Y(Mn0.7Fe0.3)12 (I4/mmm, 8i site, average over Mn and Fe, for Mn/Fe, 78 K) by measurement -> ordered moment 1.3 μB
Ni3Mn (powder, ordered, W = 0.905, for Ni) by measurement -> ordered moment 0.3 μB